As measured, ZrOS (P213, for Zr-O) is found to have a bond length of 2.13 Å.

As measured, Ni (Fm-3m, fcc, for Ni-Ni) is found to have a bond length of 2.486 Å.

NiO (bunsenite, cation-oxygen distance, six-fold site mean, for Ni-O) was studied experimentally, and its bond length equals 2.084 Å.

As measured, CeB6 (Pm-3m, CaB6 type, for Ce-B) is found to have a bond length of 3.036 Å.

As measured, BaF2 (cubic, for Ba-F) is found to have a bond length of 2.685 Å.

As measured, SiO2 (quartz, for Si-O) is found to have a bond length of 1.6 Å.

CsReCl4 (equatorial Cl(c) site of Re3Cl12 ion, for Re-Cl) was studied experimentally, and its bond length equals 2.52 Å.

As measured, FeS2 (Pnnm, marcasite, for S-S) is found to have a bond length of 2.21 Å.

As measured, La (β, fcc, for La-La) is found to have a bond length of 3.745 Å.

Os (for Os-Os) was studied experimentally, and its bond length equals 2.68 Å.

As measured, MgO (Fm-3m, rock salt, for Mg-O, 298 K) is found to have a bond length of 2.102 Å.

As measured, SiO2 (α-cristobalite, for Si-O) is found to have a bond length of 1.61 Å.

As measured, Pd (for Pd-Pd) is found to have a bond length of 2.745 Å.

Rb2As2F10O(H2O) (for As-F) was studied experimentally, and its bond length equals 1.72 Å.

BeO (ZnS type, for Be-O) was studied experimentally, and its bond length equals 1.65 Å.

Ni2SiO4 (Pnma, olivine type, T-O(3) bond of tetrahedron, for Si-O) was studied experimentally, and its bond length equals 1.637 Å.